{"formula": "HgS (F-43m, metacinnabar)", "source": "lab-measured", "unit cell": "a = 5.853 Å"}
{"formula": "Al4K12As8", "source": "lab-measured", "unit cell": "a = 9.062 Å, b = 12.164 Å, c = 15.57 Å"}
{"formula": "Pb3SO6 (β, monoclinic)", "source": "lab-measured", "unit cell": "a = 7.182 Å"}
{"formula": "Pr0.9Ir4Sb10.2Sn1.8 (Im-3, filled skutterudite)", "source": "lab-measured", "unit cell": "a = 9.277 Å"}
{"formula": "U3O8 (α, orthorhombic)", "source": "lab-measured", "unit cell": "a = 6.72 Å, b = 11.96 Å, c = 4.15 Å"}
{"formula": "Bi10Ti5Nb2O30 (film, 2-1 natural superlattice of Bi3TiNbO9 and Bi4Ti3O12, epitaxial on SrTiO3 (001))", "source": "lab-measured", "unit cell": "c = 83.3 Å"}
{"formula": "CaZnSiO4(H2O) (clinohedrite)", "source": "lab-measured", "unit cell": "a = 5.16 Å, b = 15.94 Å, c = 5.41 Å"}
{"formula": "VH (β, body-centred tetragonal)", "source": "lab-measured", "unit cell": "a = 3.02 Å, c = 3.36 Å"}
{"formula": "C (carbyne I)", "source": "lab-measured", "unit cell": "a = 8.94 Å, c = 15.36 Å"}
{"formula": "NbMoN (P4/nmm)", "source": "lab-measured", "unit cell": "a = 3.095 Å, c = 7.799 Å"}
{"formula": "Rh3Pb2S2 (rhombohedral)", "source": "lab-measured", "unit cell": "a = 5.702 Å"}
{"formula": "ErRh4B4 (P42/nmc, CeCo4B4 type)", "source": "lab-measured", "unit cell": "a = 5.292 Å, c = 7.374 Å"}
{"formula": "Mg1.4Ni0.6SiO4 (olivine, 53.2% of Ni on M1, 46.8% on M2)", "source": "lab-measured", "unit cell": "a = 4.746 Å, b = 10.199 Å, c = 5.956 Å"}
{"formula": "Sm(OH)2Cl (1s monoclinic)", "source": "lab-measured", "unit cell": "a = 6.184 Å"}
{"formula": "MgAlPO5 (β, monoclinic, 823 K)", "source": "lab-measured", "unit cell": "a = 7.145 Å, b = 10.419 Å, c = 5.279 Å"}
{"formula": "TiCu3 (β, D0a, phase stable below about 600 C)", "source": "lab-measured", "unit cell": "a = 5.15 Å, b = 4.34 Å, c = 4.52 Å"}
{"formula": "Gd (cph)", "source": "lab-measured", "unit cell": "a = 3.63 Å"}
{"formula": "Ni4B3 (monoclinic mC28)", "source": "lab-measured", "unit cell": "a = 6.428 Å, b = 4.88 Å, c = 7.819 Å"}
{"formula": "SrC2 (I4/mmm, C11)", "source": "lab-measured", "unit cell": "a = 4.12 Å, c = 6.69 Å"}
{"formula": "Cd2InSe3I (P63mc, wurtzite type)", "source": "lab-measured", "unit cell": "a = 4.21 Å, c = 6.888 Å"}
{"formula": "LaCd (Pm-3m, CsCl type (B2))", "source": "lab-measured", "unit cell": "a = 3.91 Å"}
{"formula": "GdTiO3 (orthorhombic)", "source": "lab-measured", "unit cell": "a = 5.407 Å, b = 5.667 Å, c = 7.692 Å"}
{"formula": "AuCd (Pm-3m, B2 (CsCl type), 670 K)", "source": "lab-measured", "unit cell": "a = 3.34 Å"}
{"formula": "AlPO4(H2O)2 (variscite, orthorhombic, axis setting with b shortest)", "source": "lab-measured", "unit cell": "a = 9.823 Å"}